MgEr2S4 (Eg = 2.38 eV) is a semiconductor.

The gap is 4.8 eV in CsMgI3, against 2.0 eV in MgGeP2.

Cs2MgGe3Se8's gap is 2.04 eV.